compound, source, unit cell
"WOCl4 (I4, powder, tetragonal)", experimental, "a = 8.463 Å, c = 3.989 Å"
"CuMgSn (F-43m, MgAgAs type)", experimental, a = 6.262 Å
"GeSb2Te4 (stable, layered)", experimental, "a = 4.24 Å, c = 41.125 Å"
RbTlF4 (Pb2_1a setting), experimental, "a = 8.252 Å, b = 8.359 Å, c = 6.244 Å"
Cu2FeGeS4 (tetragonal), experimental, a = 5.325 Å
"LaH2 (Fm-3m, fluorite)", experimental, a = 5.667 Å
"ZnO (P63mc, wurtzite)", experimental, "a = 3.24 Å, c = 5.2 Å"
CaH2 (orthorhombic), experimental, c = 6.846 Å
"Mg (P63/mmc, hexagonal, Mg phase of Mg-Ca-Zr alloy substrate)", experimental, "a = 3.209 Å, c = 5.21 Å"
"K2MnF4 (I4/mmm, K2NiF4 type, tetragonal, 300 K)", experimental, "a = 4.171 Å, c = 13.259 Å"
NaSb (monoclinic), experimental, "a = 6.8 Å, b = 6.34 Å, c = 12.48 Å"
"TiAl3 (I4/mmm, D0_22, larger face-centred tetragonal cell)", experimental, a = 5.435 Å
"Cu20.3Zn14.9Sn9.4Ge5.5S3.6Se46.3 (film, average composition from EDS, Ge distribution inhomogeneous, 298 K)", experimental, a = 5.69 Å
SrAl3(PO4)2(OH)5(H2O) (R-3m), experimental, "a = 6.98 Å, c = 16.55 Å"
"Li3VF6 (α, cryolite-related orthorhombic)", experimental, "a = 9.59 Å, b = 8.49 Å, c = 5.04 Å"
IrSn1.5Te1.5 (skutterudite), experimental, a = 9.332 Å
"Co3W (P63/mmc, D019, Ni3Sn type)", experimental, "a = 5.11 Å, c = 4.1 Å"
"Dy4Th5S16 (monoclinic, B-centred cell)", experimental, "a = 16.22 Å, b = 10.52 Å, c = 13.61 Å"
"La0.8Sr0.2Ga0.8Mg0.2O3 (Pm-3m, cubic perovskite, oxygen-deficient, O3-delta)", experimental, a = 3.915 Å
NaCl (equal to 2d of 200 planes), experimental, a = 5.639 Å
Ni3Sb (D0_a), experimental, "a = 5.321 Å, b = 4.281 Å, c = 4.515 Å"
CaCe2(CO3)3F2 (parisite), experimental, "a = 7.17 Å, c = 84.78 Å"
AgCl (298 K), experimental, a = 5.55 Å
MgMn2O4 (tetragonally distorted spinel), experimental, a = 8.07 Å